Experimental results

Measurements on AlNi3 (293 K) yield a linear thermal expansion coefficient of 12.3 10⁻⁶/K.